PtGa2 is a metallic conductor, and has no band gap.

The band gap in PtS2 amounts to 0.95 eV.

SrPt4Ge12 has no band gap: it is a metal.

What is the band gap of PtGe2? It has none, as it is a metal.

PuPt2 has no band gap: it is a metal.

Pb4Pt is a metal ($E_g$ = 0 eV).